Measured properties

As measured, KAl4(AsO4)3(OH)4(H2O)6.5 (P-43m, alumopharmacosiderite) is found to have a unit cell of a = 7.745 Å.

NaVPO4F (monoclinic) was studied experimentally, and its unit cell equals a = 12.73 Å, b = 6.38 Å, c = 8.95 Å.

Co(NH3)4(H2O)2Co(CN)6 (S6_1) was studied experimentally, and its unit cell equals a = 10.44 Å, c = 11.03 Å.

PuO1.51 (α-Pu2O3, body-centred cubic) was studied experimentally, and its unit cell equals a = 11.02 Å.

As measured, GdI3 (hexagonal) is found to have a unit cell of a = 7.539 Å, c = 20.83 Å.

As measured, Li3N (C32 type (approximately)) is found to have a unit cell of a = 3.66 Å, c = 3.88 Å.

As measured, BaTlP3O9(H2O)1 (II) is found to have a unit cell of a = 7.39 Å, b = 17.72 Å, c = 7.21 Å.

Ni12P5 (powder, LT, Ni12P5 type) was studied experimentally, and its unit cell equals a = 8.646 Å.

CrP (powder, MnP type, 293 K) was studied experimentally, and its unit cell equals a = 5.356 Å, b = 3.117 Å, c = 6.007 Å.

Ti0.6Fe0.4 (Pm-3m, B2 (CsCl type), metastable, splat-cooled) was studied experimentally, and its unit cell equals a = 3.023 Å.

As measured, In(BP2O8)(H2O)0.8 (hexagonal) is found to have a unit cell of a = 9.581 Å, c = 15.9 Å.

As measured, CeOFeAs (P4/nmm, polycrystal, ZrCuSiAs type, 298 K) is found to have a unit cell of a = 3.996 Å, c = 8.648 Å.

Ca2Al(OH)6(CO3)0.25(OH)0.5(H2O)2 (R-3c, hemicarboaluminate AFm) was studied experimentally, and its unit cell equals a = 5.776 Å, c = 48.812 Å.

Ca2(UO2)(CO3)3(H2O)11 (liebigite) was studied experimentally, and its unit cell equals a = 16.703 Å, b = 17.513 Å, c = 13.741 Å.

La0.6Sr0.4Co0.2Fe0.6Mn0.2O2.92 (Pm-3m, cubic perovskite, reduced at 900 C in H2/Ar and quenched) was studied experimentally, and its unit cell equals a = 3.88 Å.

As measured, RbF (298 K) is found to have a unit cell of a = 5.64 Å.

As measured, FeNi3 (Pm-3m, ordered Cu3Au type) is found to have a unit cell of a = 3.552 Å.

As measured, Si3N4 (α) is found to have a unit cell of a = 7.75 Å, c = 5.62 Å.

KGaGe3O8 (high sanidine, 298 K) was studied experimentally, and its unit cell equals a = 8.872 Å, b = 13.631 Å, c = 7.491 Å.

AgInSnS4 (polycrystal, cubic) was studied experimentally, and its unit cell equals a = 10.759 Å.

Cu2CdGeTe4 (I-42m, stannite, 300 K) was studied experimentally, and its unit cell equals a = 6.121 Å, c = 11.913 Å.

La3Ru2B2N3 (tetragonal, synthesized under high pressure) was studied experimentally, and its unit cell equals a = 3.745 Å, c = 21.222 Å.

As measured, Mn2SiSe4 (orthorhombic) is found to have a unit cell of a = 13.305 Å.

TiN0.42 (Fm-3m, powder, rock salt (B1), nitrogen-poor phase boundary) was studied experimentally, and its unit cell equals a = 4.213 Å.

As measured, SrNbO3 (Pm-3m, cubic perovskite) is found to have a unit cell of a = 4.023 Å.

As measured, CuAl2Pb(SO4)2(OH)6 (osarizawaite, hexagonal setting) is found to have a unit cell of c = 17.23 Å.

Te2Br was studied experimentally, and its unit cell equals a = 14.921 Å, b = 12.843 Å, c = 4.005 Å.

As measured, Na1.34K1.58Mg1.10Fe0.02Al5.04Si30.93O72(H2O)18.66 (ferrierite, natural sample, analysed composition) is found to have a unit cell of a = 19.18 Å, b = 14.14 Å, c = 7.51 Å.

As measured, RbO2 is found to have a unit cell of a = 6.01 Å, c = 7.04 Å.

Sr2Ge2Se5 (monoclinic) was studied experimentally, and its unit cell equals a = 8.445 Å, b = 12.302 Å, c = 9.179 Å.

Cd3N2 (anti-Mn2O3 type) was studied experimentally, and its unit cell equals a = 10.79 Å.

LiZn2Mo3O8 (R-3m, rhombohedral) was studied experimentally, and its unit cell equals a = 5.812 Å.